Reported measurements

Measurements on Ba5.1Sm8.6Ti18O54 (ceramic, at microwave frequency, hot-pressed) yield a static permittivity of 96.